{"formula": "Dy2Ni15B6 (298 K)", "source": "measured", "unit cell": "a = 14.201 Å, b = 10.649 Å, c = 9.578 Å"}
{"formula": "Al2TiO5 (powder, orthorhombic)", "source": "measured", "unit cell": "b = 9.431 Å"}
{"formula": "SmNa3(P3O9)2(H2O)9 (R-3c)", "source": "measured", "unit cell": "a = 31.07 Å, c = 13.119 Å"}
{"formula": "Ba0.6K0.4BiO2.879 (polycrystal, cubic perovskite)", "source": "measured", "unit cell": "a = 4.296 Å"}
{"formula": "LaSr3Co1.5Fe1.5O9.582 (I4/mmm, powder, Ruddlesden-Popper n=3, pO2 = 0.1 atm, 967 K)", "source": "measured", "unit cell": "a = 3.9 Å, c = 28.523 Å"}
{"formula": "CoAl2O4 (cubic)", "source": "measured", "unit cell": "a = 8.06 Å"}
{"formula": "Fe (Im-3m, bcc, ferrite phase in carbon steel)", "source": "measured", "unit cell": "a = 2.866 Å"}
{"formula": "C (carbyne C VI)", "source": "measured", "unit cell": "a = 9.23 Å, c = 12.24 Å"}
{"formula": "Be2CuGe (Fd-3m, MgCu2 type, cast alloy)", "source": "measured", "unit cell": "a = 6.018 Å"}
{"formula": "GdIr4B4 (P42/n, NdCo4B4 type)", "source": "measured", "unit cell": "a = 7.571 Å, c = 3.979 Å"}
{"formula": "Pb2Sr2La0.5Ca0.5Cu3O8", "source": "measured", "unit cell": "a = 5.435 Å, b = 5.463 Å, c = 15.817 Å"}
{"formula": "SmBa2Cu3O7.11 (orthorhombic, as grown under 1 atm O2)", "source": "measured", "unit cell": "a = 3.855 Å, b = 3.899 Å, c = 11.721 Å"}
{"formula": "Li7Pb2 (hexagonal, similar to Na3As (D0_18) type)", "source": "measured", "unit cell": "a = 4.751 Å, c = 8.589 Å"}
{"formula": "Fe(NH3)6Cl2 (Fm-3m, K2PtCl6 type)", "source": "measured", "unit cell": "a = 10.15 Å"}
{"formula": "La0.7Ca0.15Sr0.15Mn0.925Ga0.075O3 (R-3c, polycrystal, rhombohedral perovskite, 298 K)", "source": "measured", "unit cell": "a = 5.49 Å"}
{"formula": "Ti2AlC0.5N0.5 (polycrystal, hexagonal)", "source": "measured", "unit cell": "c = 13.61 Å"}
{"formula": "B (γ-B28, quenched to ambient from high pressure synthesis)", "source": "measured", "unit cell": "a = 5.054 Å, b = 5.62 Å, c = 6.987 Å"}
{"formula": "Ho(Co0.84Mo0.16)12 (I4/mmm, ThMn12 type)", "source": "measured", "unit cell": "a = 8.418 Å, c = 4.726 Å"}
{"formula": "Fe2Sc (P63/mmc, MgNi2 type, high-temperature phase)", "source": "measured", "unit cell": "a = 4.974 Å, c = 16.29 Å"}
{"formula": "B4.55C (R-3m, polycrystal, rhombohedral)", "source": "measured", "unit cell": "a = 5.609 Å, c = 12.082 Å"}
{"formula": "RbMgNiF6 (Fd-3m, RbNiCrF6 type)", "source": "measured", "unit cell": "a = 9.978 Å"}
{"formula": "CsZnTmTe3 (orthorhombic, 153 K)", "source": "measured", "unit cell": "a = 4.347 Å, b = 16.712 Å, c = 11.516 Å"}
{"formula": "KI (cF8)", "source": "measured", "unit cell": "a = 7.06 Å"}
{"formula": "HgSe (cubic)", "source": "measured", "unit cell": "a = 6.082 Å"}